Values from experiment

composition, source, electron mobility [cm²/(V s)]
"C (Fd-3m, diamond, intrinsic, purest form, drift, 300 K)", experimental, 1800
"InAs (film, approximate, MBE film on GaAs(100) with low-temperature InAs buffer, 298 K)", experimental, 7000
"GaAs (1.8e+16 carriers per cm³, n-type, as-grown, Hall)", experimental, 2667
"Si (amorphous, film, donor hopping, glow-discharge film, P-doped and B-compensated, donors 1.1e18 cm-3, drift, 298 K)", experimental, 0.0002
"Si (3.3e+15 carriers per cm³, n-type, 1.15 ohm cm, from Drude damping rate and known effective mass)", experimental, 1680
"SiC (P63mc, 4H, n-type, bulk, approximate, at doping 6.5e15 cm-3)", experimental, 850
"InP (2.7e+18 carriers per cm³, n-type, S-doped, 300 K)", experimental, 1470
"GaN (film, 2e+17 carriers per cm³, Si-doped n-type, MOVPE on sapphire, Hall, 298 K)", experimental, 400
"AlSb (purest material, drift, 300 K)", experimental, 200
"CuInSe2 (I-42d, chalcopyrite, n-type)", experimental, 320
"CdS (P63mc, wurtzite, approximate, n-type from excess Cd, 298 K)", experimental, 200
"VO2 (semiconducting, Hall, 300 K)", experimental, 0.53
"ZnO (film, 5e+20 carriers per cm³, Al-doped, 5-6 at%, ion beam sputtered, as-deposited)", experimental, 12
"Si (Fd-3m, 1e+14 carriers per cm³, diamond, n-type, Hall)", experimental, 1600
"PbS (Fm-3m, NaCl type, limited by polar optical scattering)", experimental, 600
"ZnO (P63mc, wurtzite, along c, Hall, 300 K)", experimental, 170
"InSb (F-43m, 1e+17 carriers per cm³, zincblende, approximate, doping about 1e17 cm-3, 300 K)", experimental, 80000
"CdTe (low field, 300 K)", experimental, 1050
"InP (film, 3e+14 carriers per cm³, n-type, apparently compensated, grown with tertiarybutylphosphine, Hall, 77 K)", experimental, 76000
"PbS (approximate value, 298 K)", experimental, 800
"In0.83Ga0.17As0.38P0.62 (film, 1.7e+17 carriers per cm³, undoped n-type LPE layer, nominal composition, Hall, 77 K)", experimental, 2613
"AlAs (F-43m, zincblende, single crystal layers, 77 K)", experimental, 18
"C (diamond, natural diamond, highest value observed, 92 K)", experimental, 19000
"C (film, multilayer graphene, epitaxial on C-face 4H-SiC(000-1), sheet density 4e12 cm-2, approximate, Hall, 298 K)", experimental, 3000
"GaAs (pure material, approximate guide value, 300 K)", experimental, 8500
"PbTe0.999I0.001 (polycrystal, 1.4e+19 carriers per cm³, n-type, spark plasma sintered, Hall, 300 K)", experimental, 1150
GaN, experimental, 1300
"Se (Se8 molecular crystal, along perpendicular to (100), drift, 300 K)", experimental, 2
"GaSb (F-43m, zinc blende, 300 K)", experimental, 6000
"GaN (film, 7e+18 carriers per cm³, wurtzite, n-type, Si-doped, MEE-grown on sapphire without buffer, V/III about 0.7, in the basal plane, Hall, 298 K)", experimental, 13
HgGa2Se4, experimental, 600
"Ge (purest material available, drift, 300 K)", experimental, 3900